Measured properties

formula, source, diffusion prefactor D0 [cm²/s]
"Fe0.946Cr0.054 (polycrystal, α, paramagnetic, for Fe)", measured, 3.7